## V2Ti3O9 (schreyerite, calculated from X-ray cell)
Experimental results
density: 4.48 g/cm³

## KZnBr3(H2O)2 (P212121, β, X-ray density)
Experimental results
density: 3.054 g/cm³

## I2 (298 K)
Experimental results
density: 4.933 g/cm³

## Al(PO3)3 (tetragonal, 298 K)
Experimental results
density: 2.779 g/cm³